Experimental results

PrCo2B2 by measurement -> magnetic order ferromagnetic
Nd0.5Sr0.5MnO3 (CE-type, below 160 K) by measurement -> magnetic order antiferromagnetic
MnCl2(H2O)2 (C2/m, monoclinic) by measurement -> magnetic order antiferromagnetic
NiCr2O4 (spinel, transverse antiferromagnetic components below about 30 K) by measurement -> magnetic order ferrimagnetic
DyAu2In by measurement -> magnetic order antiferromagnetic
NpAs (Fm-3m, rock-salt, type I below 140 K) by measurement -> magnetic order antiferromagnetic
Ni2MnAl (Pm-3m, B2, quenched from above the B2-L2_1 ordering temperature) by measurement -> magnetic order antiferromagnetic
MnO (Fm-3m, NaCl type, fcc type 2) by measurement -> magnetic order antiferromagnetic
Ru2MnSb by measurement -> magnetic order antiferromagnetic
La0.5Bi0.5Mn0.67Co0.33O3 (film, epitaxial film on LaAlO3 or SrTiO3) by measurement -> magnetic order ferromagnetic
LaFe12B6 (R-3m, SrNi12B6 type) by measurement -> magnetic order antiferromagnetic
TmS (type II) by measurement -> magnetic order antiferromagnetic
MnO (type II fcc order) by measurement -> magnetic order antiferromagnetic
Sr2Fe2O5 (Pnma) by measurement -> magnetic order antiferromagnetic
Pd2MnSn (Fm-3m, L2_1) by measurement -> magnetic order ferromagnetic
CoCrFeNi (at low temperature; paramagnetic at 300 K) by measurement -> magnetic order ferromagnetic